{"formula": "NdVO4 (P21/c, monazite, measured from 5.4 to 12 GPa, optical absorption, 298 K)", "source": "experimental", "pressure slope of the gap [meV/GPa]": -19.5}
{"formula": "InAs (F-43m, zincblende, 300 K)", "source": "experimental", "pressure slope of the gap [meV/GPa]": 100}
{"formula": "GaAs (direct)", "source": "experimental", "pressure slope of the gap [meV/GPa]": 117}
{"formula": "Si (Fd-3m, diamond structure, indirect gap)", "source": "experimental", "pressure slope of the gap [meV/GPa]": -14.1}
{"formula": "EuTe (Fm-3m, 4f-5d gap, optical absorption)", "source": "experimental", "pressure slope of the gap [meV/GPa]": -120}
{"formula": "PbSe (direct gap, optical absorption edge, 295 K)", "source": "experimental", "pressure slope of the gap [meV/GPa]": -91}
{"formula": "Ge (indirect gap, Gamma-L)", "source": "experimental", "pressure slope of the gap [meV/GPa]": 50}
{"formula": "Cd0.85Mn0.15S (direct gap, linear coefficient of quadratic fit)", "source": "experimental", "pressure slope of the gap [meV/GPa]": 27}
{"formula": "CdSe (P63mc, wurtzite)", "source": "experimental", "pressure slope of the gap [meV/GPa]": 43}
{"formula": "GaAs (direct, 300 K)", "source": "experimental", "pressure slope of the gap [meV/GPa]": 126}
{"formula": "TmTe (Fm-3m)", "source": "experimental", "pressure slope of the gap [meV/GPa]": -100}
{"formula": "InSb (direct gap, approximate)", "source": "experimental", "pressure slope of the gap [meV/GPa]": 120}
{"formula": "GaSb", "source": "experimental", "pressure slope of the gap [meV/GPa]": 140}
{"formula": "Ge (indirect)", "source": "experimental", "pressure slope of the gap [meV/GPa]": 50}
{"formula": "AlSb (conduction minimum at X)", "source": "experimental", "pressure slope of the gap [meV/GPa]": -16}
{"formula": "GaSb (direct gap at zone centre)", "source": "experimental", "pressure slope of the gap [meV/GPa]": 145}